compound & method & thermal conductivity [W/(m K)] \\
\hline
U (873 K) & experiment & 41 \\